According to lab measurements, BaTiO3 (P4mm, at 514.5 nm, tetragonal, in the basal plane, 291.65 K) has a refractive index of 2.4912.
According to lab measurements, ZnSe (polycrystal, pressed infrared optical material) has a refractive index of 2.4.
According to lab measurements, PbO (Pbcm, at 589 nm, massicot, middle principal value) has a refractive index of 2.61.
According to lab measurements, Al2(SO4)3(H2O)17 (P-1, at 589 nm, alunogen, least principal value) has a refractive index of 1.459.
According to lab measurements, Ru (at 886 nm, along c) has a refractive index of 4.02.
In the laboratory, GaP (at 551 nm, at the band gap energy) shows a refractive index of 3.452.
In the laboratory, ZnS (at 5000 nm, Cleartran grade) shows a refractive index of 2.25.
According to lab measurements, TiO2 (P42/mnm, at 589 nm, rutile, along c) has a refractive index of 2.91.
In the laboratory, Li2SO4(H2O) (single value listed) shows a refractive index of 1.477.
According to lab measurements, Ca10(PO4)6(OH)2 (at 583 nm, monoclinic hydroxyapatite, hydrothermally grown, mimetically twinned, along c) has a refractive index of 1.644.
According to lab measurements, ZrSiO4 (at 589 nm, zircon, average over directions, variable) has a refractive index of 1.95.
According to lab measurements, SiO2 (at 589 nm, cation coordination 4, mean if anisotropic) has a refractive index of 1.547.
In the laboratory, CaSiO3 (at 589 nm, wollastonite (β), middle principal value) shows a refractive index of 1.629.
According to lab measurements, RbFe(SO4)2(H2O)12 (at 589 nm, alum, relative to air, 280 to 293 K) has a refractive index of 1.4823.
According to lab measurements, CaYAlO4 (at 589 nm, greatest principal value) has a refractive index of 1.929.
According to lab measurements, Cu2(OH)3Cl (Pnma, atacamite, green light, X parallel to b, least principal value) has a refractive index of 1.831.
In the laboratory, Be3Al2(SiO3)6 (at 589.3 nm, beryl, approximate, varies between samples, in the basal plane) shows a refractive index of 1.581.
In the laboratory, Ba0.7Sr0.3TiO3 (film, at 410 nm, sputtered at 350 C on Corning glass, poorly crystallised, less dense) shows a refractive index of 2.17.
In the laboratory, NaH2PO4(H2O)2 (at 535 nm, greatest principal value) shows a refractive index of 1.4843.
According to lab measurements, Al3(PO4)2(OH)3(H2O)5 (at 589 nm, wavellite, anisotropic crystal) has a refractive index of 1.54.
In the laboratory, Ca2SiO4 (at 589 nm, uniaxial positive form, in the basal plane) shows a refractive index of 1.724.
In the laboratory, Si3N4 (amorphous, film, approximate value, antireflection coating) shows a refractive index of 1.9.
According to lab measurements, CuSO4(H2O)5 (at 589 nm, chalcanthite, middle principal value) has a refractive index of 1.539.
In the laboratory, PbMoO4 (at 633 nm) shows a refractive index of 2.26.
In the laboratory, KDy(SO4)2(H2O) (P21/c, at 591 nm, middle principal value, 298 K) shows a refractive index of 1.575.
In the laboratory, La0.64Ce1.02Pr0.09Nd0.25(CO3)3(H2O)4 (P21212, at 589 nm, calkinsite, natural mineral, greatest principal value) shows a refractive index of 1.686.
In the laboratory, H2CaV6O17(H2O)8 (at 671 nm, metahewettite, least principal value) shows a refractive index of 1.7.
According to lab measurements, LiTaO3 (at 589 nm, trigonal, in the basal plane) has a refractive index of 2.175.
According to lab measurements, KAl3Si3O10(OH)2 (at 589 nm, muscovite, middle principal value) has a refractive index of 1.58.
According to lab measurements, HgS (at 589 nm, cinnabar, birefringent crystal) has a refractive index of 2.905.
In the laboratory, Be3Al2Si6O18 (at 589 nm, beryl, single tabulated index) shows a refractive index of 1.598.
According to lab measurements, Al2O3 (α) has a refractive index of 1.76.